[experimental] TiC0.79 (Fm-3m, B1 (NaCl type), congruent, at about 44 at.% C): melting point = 3070 °C
[experimental] Hg3Te2Br2 (congruent): melting point = 580 °C
[experimental] Bi12GeO20: melting point = 918 °C
[experimental] Tl1.8Ba2CuO6 (I4/mmm, tetragonal Tl-2201, in flowing oxygen; oxygen content 6+delta): melting point = 915 °C